Laboratory data

composition	refractive index (lab-measured)
SiO0.71N0.27 (film, at 248 nm)	2
Si (at 364 nm, approximate value)	6.5
Na2.16Ca1.84Al4.38Si7.62O24.46Cl0.54 (at 600 nm, scapolite, natural mineral, along c)	1.5
TiO2 (P42/mnm, at 589 nm, rutile, synthetic, greatest principal value)	2.9
BaBr2(H2O)2 (at 589 nm, least principal value, 298 K)	1.7
Ca1.024Mg0.626Fe0.330Mn0.022(CO3)2 (at 589 nm, ankerite, along c)	1.5
SiO2 (amorphous, at 230.2 nm, vitreous silica, type III silica, 744 K)	1.5
KAlSi3O8 (C2/m, at 589 nm, orthoclase, middle principal value)	1.5
FeSO4(H2O)7 (at 589 nm, melanterite, pure artificial, greatest principal value)	1.5
Ge (infrared, 1-5 um)	4
NaCl (at 589 nm, halite, cubic)	1.5
NaMg(SO4)F(H2O)2 (P21/m, at 589 nm, uklonskovite, least principal value)	1.5
(NH4)3Sc(SO4)3 (at 589 nm, monoclinic, greatest principal value)	1.5
Ag (film, at 4370 nm, chemically deposited, 298 K)	4.3
Na0.16Ca0.84Al1.84Si2.16O8 (at 589 nm, bytownite (plagioclase), natural mineral, minor K and Fe, greatest principal value)	1.6
SiO2 (at 589 nm, β-quartz, high-temperature phase, in the basal plane)	1.5
SrSO4 (at 486 nm, celestine, least principal value, 293 K)	1.6
As2Se3 (amorphous, at 3000 nm, glass)	2.8
Mg0.5Fe0.5SiO3 (at 589 nm, clinohypersthene, middle principal value)	1.7
Co(NO3)2(H2O)6 (at 589 nm, 298 K)	1.5
Na7Al(CO3)2(HCO3)2F4 (at 589 nm, barentsite, middle principal value)	1.5
SiC (moissanite)	2.7
KTa0.65Nb0.35O3 (at 550 nm, in the basal plane)	2.3
(NH4)2Ca(SO4)2(H2O) (at 589 nm, greatest principal value)	1.5
CaSn(BO3)2 (R-3, at 589 nm, nordenskiöldine, in the basal plane)	1.8
Fe2O3 (at 589 nm, haematite, mean value)	3
TiO2 (film, at 550 nm, ALD film on Si)	2.6
ZnO (at 3000 nm, in the basal plane)	1.9
AlPO4 (at 1000 nm, berlinite, along c)	1.5
BaB2O4 (at 643.85 nm, along c)	1.6
PbMoO4 (at 633 nm, lower of two principal indices)	2.3
Mn1.6Fe0.4SiO4 (Pnma, at 589 nm, olivine, middle principal value)	1.8